Measured properties

Experiment gives Pd (standard enthalpy of formation of gaseous atoms) a cohesive energy of 91 kcal/mol.

Experiments find that Y (P63/mmc, hcp, atomization enthalpy at 298 K, 298 K) has a cohesive energy of 98 kcal/mol.

Experiments find that P4O10 (crystalline, atomization enthalpy at 298 K, 298 K) has a cohesive energy of 1610 kcal/mol.

Experiment gives Lu (enthalpy of formation of the gaseous atom at 0 K, 0 K) a cohesive energy of 102 kcal/mol.

Experiment gives KBr (Fm-3m, rocksalt, atomization enthalpy from heat of formation) a cohesive energy of 142 kcal/mol.

Experiments find that W (bcc) has a cohesive energy of 200 kcal/mol.

Experiment gives GaN (heat of atomisation at 298 K, 298 K) a cohesive energy of 203 kcal/mol.